Laboratory data

By experiment, one obtains for Pb a shear modulus of 5.3 GPa.

Measurements on Cu yield a shear modulus of 43.64 GPa.

Measurements on Ir (polycrystal, 293 K) yield a shear modulus of 209.6 GPa.

By experiment, one obtains for Cu (resolved on {111}<11-2>, 1/(4 S1313) from elastic compliances, along [11-2], 298 K) a shear modulus of 30.8 GPa.

By experiment, one obtains for Mg2SiO4 (Pnma, forsterite) a shear modulus of 81.4 GPa.

Measurements on Cd yield a shear modulus of 21.6 GPa.

By experiment, one obtains for KAlSi3O8 (microcline, isotropic average, 298 K) a shear modulus of 28.1 GPa.

Measurements on TiC (polycrystal, cubic, isotropic average from single-crystal data, 293 K) yield a shear modulus of 182 GPa.

By experiment, one obtains for PbCl2 (orthorhombic, Hill average of single-crystal constants, 298 K) a shear modulus of 10.24 GPa.

By experiment, one obtains for GeO2 (amorphous, fused germania) a shear modulus of 18 GPa.

By experiment, one obtains for MgO (along [110]) a shear modulus of 122 GPa.

By experiment, one obtains for W (approximate typical value) a shear modulus of 150 GPa.

By experiment, one obtains for Al (approximate value) a shear modulus of 25 GPa.

Measurements on Nb (Im-3m, polycrystal, bcc, 298 K) yield a shear modulus of 37.5 GPa.

By experiment, one obtains for Th (fcc, 298 K) a shear modulus of 28.3 GPa.

By experiment, one obtains for Ce (low reliability, 293 K) a shear modulus of 12.6 GPa.

By experiment, one obtains for Au (isotropic average from single-crystal constants, 298 K) a shear modulus of 27.6 GPa.

By experiment, one obtains for Ca3Al2(SiO4)3 (grossular garnet, 1300 K) a shear modulus of 93.4 GPa.

By experiment, one obtains for SiO2 (C2/c, coesite, isotropic aggregate, 298 K) a shear modulus of 61.6 GPa.

By experiment, one obtains for Tm (hcp) a shear modulus of 29.1 GPa.

Measurements on Pr (dhcp) yield a shear modulus of 14.7 GPa.

By experiment, one obtains for Zr a shear modulus of 33 GPa.

Measurements on Zr (P63/mmc, hcp, textured rod samples, in the basal plane, 1133 K) yield a shear modulus of 14.47 GPa.

By experiment, one obtains for Sn (I41/amd, A5) a shear modulus of 19.91 GPa.

By experiment, one obtains for ThO2 (ceramic, 6.95% porosity) a shear modulus of 83.58 GPa.

Measurements on Cu (Fm-3m, fcc) yield a shear modulus of 46 GPa.

By experiment, one obtains for Rh (average of experimental values, 298 K) a shear modulus of 149.19 GPa.

By experiment, one obtains for NiAl (polycrystal, 298 K) a shear modulus of 71.5 GPa.

Measurements on Te (A8) yield a shear modulus of 16.7 GPa.

By experiment, one obtains for Y3Fe5O12 (garnet, Hill average of single-crystal stiffnesses, 296 K) a shear modulus of 78.1 GPa.

By experiment, one obtains for CsBr a shear modulus of 8.8 GPa.

By experiment, one obtains for Yb (β, 298 K) a shear modulus of 9.9 GPa.